With a band gap of 3.3 eV, Sb5O7I is a wide-gap material. BaOs4Sb12 is a metal, with no band gap.